Laboratory data

Q: What heat of fusion has been measured for CeTl3 (Pm-3m, AuCu3 type)?
A: 18.01 kcal/mol.